Experimental results

| formula | static permittivity, measured |
|---|---|
| Al2O3 (ceramic, at 220 GHz, 99.5% alumina) | 10 |
| SrTiO3 (ceramic, at 1 MHz, sintered at 1300 C for 2 h, no Pt added) | 316 |
| CaCO3 (calcite, in the basal plane) | 8.49 |
| Mg5Ta4O15 (ceramic, microwave frequency, phase pure) | 11 |